Laboratory data

composition & method & diffusion prefactor D0 [cm²/s] \\
\hline
Ti (polycrystal, β, second of two listed Arrhenius terms, for Ni, 1198 to 1873 K) & experiment & 2 \\
Cu (for H) & experiment & 0.0066 \\
Na (polycrystal, for Na, 273 to 371 K) & experiment & 0.145 \\
UO2 (fluorite, stoichiometric, volume diffusion, for U) & experiment & 0.65 \\
Nb (0.2-4.3 at.% H, for H, 273 to 573 K) & experiment & 0.0005 \\
Ni (starting concentration 20.8 at% Mo, for Mo, 1393 to 1563 K) & experiment & 0.0134 \\
Cr0.328Fe0.149Ni0.523 (polycrystal, for Cr, 1298 to 1548 K) & experiment & 0.536 \\
Sb (trigonal, for Sb, along c, 773 to 903 K) & experiment & 56 \\
Ni (polycrystal, for Fe, 1223 to 1643 K) & experiment & 0.22 \\
FeS (P63/mmc, NiAs type, for Fe, in the basal plane, 623 to 970 K) & experiment & 0.00029 \\
SiO2 (amorphous, molecular O2, interstitial, for O2) & experiment & 0.00027 \\
InSb (for Zn, 663 to 785 K) & experiment & 1.4e-07 \\